Laboratory data

As measured, PuP (Fm-3m, NaCl type, 298 K) is found to have a heat capacity of 62.13 J/(mol K). As measured, As2O5 (298 K) is found to have a heat capacity of 116.6 J/(mol K).